Reported measurements

As measured, PH3 (I) is found to have a melting point of 139.41 K.

TaBr5 was studied experimentally, and its melting point equals 542 K.

P2O5 (orthorhombic) was studied experimentally, and its melting point equals 843 K.

PbF2 (cubic) was studied experimentally, and its melting point equals 1097 K.

SiIBr3 was studied experimentally, and its melting point equals 287 K.

Be (approximate) was studied experimentally, and its melting point equals 1589 K.

Na2W2O7 (orthorhombic) was studied experimentally, and its melting point equals 1019 K.

CuSe (powder, approximate value) was studied experimentally, and its melting point equals 660 K.

FePO4 was studied experimentally, and its melting point equals 1503 K.

As measured, Sb (R-3m, rhombohedral) is found to have a melting point of 903 K.

Er was studied experimentally, and its melting point equals 1803 K.

As measured, Al2O3 (ceramic, high-density alumina) is found to have a melting point of 2323 K.

ZrC (solid-liquid boundary of heat capacity table) was studied experimentally, and its melting point equals 3805 K.

Ti (β) was studied experimentally, and its melting point equals 1933 K.

As measured, ZrBe13 is found to have a melting point of 2020 K.

As measured, Na3AlF6 (monoclinic) is found to have a melting point of 1300 K.

NiSb2 (incongruent, peritectic decomposition) was studied experimentally, and its melting point equals 889 K.

As measured, HfI4 is found to have a melting point of 722 K.

MoB2 was studied experimentally, and its melting point equals 2520 K.

As measured, Fe (δ) is found to have a melting point of 1810 K.

As measured, Np (I) is found to have a melting point of 910 K.

H2O (ice, IPTS-68 scale) was studied experimentally, and its melting point equals 273.15 K.

Bi2P4O13 (congruent) was studied experimentally, and its melting point equals 1083 K.

As measured, VBe2 (P63/mmc, C14 Laves) is found to have a melting point of 2073 K.

PbF2 (cubic) was studied experimentally, and its melting point equals 1100 K.

As measured, Mo is found to have a melting point of 2873 K.

B4C (approximate) was studied experimentally, and its melting point equals 2700 K.

As measured, SF6 (triple point) is found to have a melting point of 222.4 K.

As measured, Ta (Im-3m, bcc (A2)) is found to have a melting point of 3287 K.

NiS (α (hexagonal), incongruent; melting complete, liquid first forms at 1079 K) was studied experimentally, and its melting point equals 1249 K.

ThOSe (tetragonal) was studied experimentally, and its melting point equals 2473 K.

U0.1Th0.9O2 was studied experimentally, and its melting point equals 3560 K.